| composition | Curie temperature [°C], experimental |
|---|---|
| Pd3Fe (atomically disordered) | 224 |
| MnFe2O4 (jacobsite, approximate) | 300 |